Laboratory data

Task: give the experimental result for CdS (P63mc, wurtzite, direct, 300 K).
Answer: band gap 2.51 eV

Q: What band gap has been measured for Cu2ZnSnSe4 (I-4, kesterite, direct, 300 K)?
A: 1.05 eV.

Task: give the experimental result for InSb (77 K).
Answer: band gap 0.22 eV

Q: What band gap has been measured for Si (300 K)?
A: 1.12 eV.

Q: What band gap has been measured for Bi2Te3?
A: 0.17 eV.

Task: give the experimental result for Ag2GeTe3 (electrical).
Answer: band gap 0.25 eV

Q: What band gap has been measured for Cu2ZnSnSe4 (film, 90 K)?
A: 1.07 eV.

Task: give the experimental result for WO3 (monoclinic, approximate value).
Answer: band gap 2.6 eV

Q: What band gap has been measured for PbS (Fm-3m, NaCl type, direct, at L, 300 K)?
A: 0.42 eV.

Task: give the experimental result for Cs2PdBr6 (indirect).
Answer: band gap 1.6 eV

Q: What band gap has been measured for MnTe (P63/mmc, NiAs type, bulk crystal)?
A: 1.3 eV.

Task: give the experimental result for GaAs (film, 1.6e+20 carriers per cm³, p-type, heavily C-doped, narrowed gap with band tailing, photoluminescence low-energy edge, 298 K).
Answer: band gap 1.31 eV

Q: What band gap has been measured for AlAs (extrapolated to 0 K from temperature-dependence fit, 0 K)?
A: 2.24 eV.

Task: give the experimental result for Ag2BaGeSe4 (orthorhombic).
Answer: band gap 1.57 eV

Q: What band gap has been measured for InSb (0 K)?
A: 0.2 eV.

Task: give the experimental result for BiOF (P4/nmm, matlockite (PbFCl) type).
Answer: band gap 3.6 eV